Values from experiment

composition, source, density [g/cm³]
"Ce (rounded value, 298 K)", experimental, 6.9
MgMn4(AsO4)2(OH)4(H2O)4 (akrochordite), experimental, 3.194
NaCl (rock salt), experimental, 2.143
"Ca2SiO4 (Pnma, olivine)", experimental, 2.969
Ge (298 K), experimental, 5.4
GdBa2HfO5.5 (Fm-3m), experimental, 7.925
"Nd2Te3 (I-43d, Th3P4-defect structure)", experimental, 7.09
KCl (sylvite), experimental, 1.96
"Pt0.848Ir0.152 (polycrystal, annealed, Pt-15 wt% Ir)", experimental, 21.57
Al (925 K), experimental, 2.554
"BaS4(H2O) (orthorhombic, 298 K)", experimental, 2.988
SnO2, experimental, 6.8
LiF (4 K), experimental, 2.64
"BeAl2O4 (orthorhombic, 298 K)", experimental, 3.65
"Tm2PbSe4 (orthorhombic, calculated from X-ray cell)", experimental, 7.594
ZrC, experimental, 6.51
PtBr3 (R-3), experimental, 6.504
"Eu2Si2O7 (powder, type F (triclinic))", experimental, 5.33
"(ZrO2)0.97(Y2O3)0.03 (ceramic, tetragonal, co-precipitated starting powder)", experimental, 6.02
"HfB (Fm-3m, cubic B1, theoretical, from lattice)", experimental, 12.8
"Cr23C6 (Fm-3m, D8_4)", experimental, 6.946
"Al5(PO4)(SO4)(OH)10(H2O)8 (hotsonite, triclinic)", experimental, 2.129
U2O5 (orthorhombic), experimental, 8.351
CoFe2O4, experimental, 5.29